Laboratory data

According to lab measurements, Al2O3 (R-3c, sapphire, along c, 295.65 K) has a linear thermal expansion coefficient of 5.92 10⁻⁶/K.

In the laboratory, Cd (along c, 500 K) shows a linear thermal expansion coefficient of 43.4 10⁻⁶/K.

In the laboratory, Ti3AlCN (polycrystal, 312 MAX phase) shows a linear thermal expansion coefficient of 7.5 10⁻⁶/K.

According to lab measurements, TaB2 (along a, 1273 to 2573 K) has a linear thermal expansion coefficient of 7.82 10⁻⁶/K.

According to lab measurements, CaSO4(H2O)2 (gypsum, tensor component alpha11, Cartesian axes, b unique, along x1, 298 K) has a linear thermal expansion coefficient of 12 10⁻⁶/K.

In the laboratory, Ge (500 K) shows a linear thermal expansion coefficient of 6.5 10⁻⁶/K.

In the laboratory, Fe2SiO4 (298 to 1273 K) shows a linear thermal expansion coefficient of 9.95 10⁻⁶/K.

In the laboratory, CdS (polycrystal, pressed, 200 K) shows a linear thermal expansion coefficient of 2.5 10⁻⁶/K.

In the laboratory, Si3N4 (ceramic, hot-pressed) shows a linear thermal expansion coefficient of 3.5 10⁻⁶/K.

In the laboratory, MgSiO3 (Pbcn, protoenstatite, 573 to 973 K) shows a linear thermal expansion coefficient of 9.8 10⁻⁶/K.

In the laboratory, Os (powder, hexagonal, along a, 523 K) shows a linear thermal expansion coefficient of 4.5 10⁻⁶/K.

In the laboratory, C (Fd-3m, diamond, 100 K) shows a linear thermal expansion coefficient of 0.05 10⁻⁶/K.

In the laboratory, MgSnB2O6 (along c) shows a linear thermal expansion coefficient of 19 10⁻⁶/K.

In the laboratory, Zr (along c, 600 K) shows a linear thermal expansion coefficient of 9.97 10⁻⁶/K.

According to lab measurements, La0.9Sr0.1Al0.9Mg0.1O3 (ceramic, perovskite, oxygen-deficient, O3-delta, 300 to 1223 K) has a linear thermal expansion coefficient of 11.2 10⁻⁶/K.

According to lab measurements, Zr (hexagonal) has a linear thermal expansion coefficient of 5.89 10⁻⁶/K.

According to lab measurements, PbWO4 (I41/a, PbWO4-I, scheelite type, along c, 300 to 450 K) has a linear thermal expansion coefficient of 26.8 10⁻⁶/K.

In the laboratory, Nb2AlC (211 MAX phase, along a) shows a linear thermal expansion coefficient of 8.8 10⁻⁶/K.

In the laboratory, Na (298 K) shows a linear thermal expansion coefficient of 77 10⁻⁶/K.

According to lab measurements, BeAl2O4 (chrysoberyl, along c, 273 to 373 K) has a linear thermal expansion coefficient of 5.2 10⁻⁶/K.

In the laboratory, LiSrAlF6 (Cr-doped laser crystal, in the basal plane) shows a linear thermal expansion coefficient of 19 10⁻⁶/K.

According to lab measurements, AlN (ceramic, hot-pressed, 298 to 373 K) has a linear thermal expansion coefficient of 3.2 10⁻⁶/K.

According to lab measurements, CdCO3 (R-3c, calcite type, along c, 298 K) has a linear thermal expansion coefficient of 18.98 10⁻⁶/K.

In the laboratory, ZrC0.80 (298 to 1273 K) shows a linear thermal expansion coefficient of 7.22 10⁻⁶/K.